Experimental results

By experiment, one obtains for Rb (isothermal) a bulk modulus of 3.2 GPa.